Experimental results

- Sn (Fd-3m, α (diamond), light electrons): electron mass (experimental) 0.026 m_e
- Mg2Si0.4Sn0.6 (polycrystal, 1.5e+20 carriers per cm³, density-of-states, converged bands, Sb-doped x=0.0075, 298 K): electron mass (experimental) 1.9 m_e
- ZnTe (300 K): electron mass (experimental) 0.1 m_e
- PbTe (1e+19 carriers per cm³, density-of-states, per valley (4 valleys), n-type, 300 K): electron mass (experimental) 0.13 m_e